## Ca8.5Na1.5(PO4)4.5(CO3)2.5 (apatite, average index)
Lab-measured results
refractive index: 1.6

## Fe5(OH)2(SO4)6(H2O)20 (at 589 nm, middle principal value)
Lab-measured results
refractive index: 1.5

## TlCl (at 750 nm, cubic)
Lab-measured results
refractive index: 2.2

## Al6O7(SiO3)2 (at 589 nm, greatest principal value)
Lab-measured results
refractive index: 1.7

## NaBrO3 (at 347.15 nm, cubic)
Lab-measured results
refractive index: 1.7

## HIO3 (at 633 nm, α)
Lab-measured results
refractive index: 2

## LiNbO3 (at 550 nm, in the basal plane, 300 K)
Lab-measured results
refractive index: 2.3

## SiO2 (at 610 nm, quartz)
Lab-measured results
refractive index: 1.5

## YVO4 (at 1064 nm, Nd-doped laser crystal, along c)
Lab-measured results
refractive index: 2.2

## KH2PO4 (point group -42m, along c)
Lab-measured results
refractive index: 1.5

## InAs (at 488 nm)
Lab-measured results
refractive index: 4.2

## ZrSiO4 (I41/amd, at 589 nm, zircon, along c)
Lab-measured results
refractive index: 2

## Cu3(CO3)2(OH)2 (at 589 nm, azurite, least principal value)
Lab-measured results
refractive index: 1.7

## Ca4Al2O6(SO4)(H2O)12 (at 589 nm, monosulphate, in the basal plane)
Lab-measured results
refractive index: 1.5

## PbTe (film, approximate)
Lab-measured results
refractive index: 5.1

## KFe(SO4)2 (at 589 nm, yavapaiite, least principal value)
Lab-measured results
refractive index: 1.6

## KAlSi3O8 (at 589 nm, adularia)
Lab-measured results
refractive index: 1.5

## H2O (ice, average for white light, 273 K)
Lab-measured results
refractive index: 1.3

## Ni6Fe2SO4(OH)16(H2O)4 (at 589 nm, honessite)
Lab-measured results
refractive index: 1.6

## CaMg(CO3)2 (at 589 nm, dolomite, natural crystal, along c)
Lab-measured results
refractive index: 1.5

## LiMn0.6Fe0.4PO4 (at 589 nm, lithiophilite, least principal value)
Lab-measured results
refractive index: 1.7

## Ge (at 633 nm, 300 K)
Lab-measured results
refractive index: 5.6

## Al2O3 (at 589 nm, corundum, greatest principal value)
Lab-measured results
refractive index: 1.8

## Ca2Zn(AsO4)2(H2O)2 (P21/c, at 589 nm, zincroselite, least principal value)
Lab-measured results
refractive index: 1.7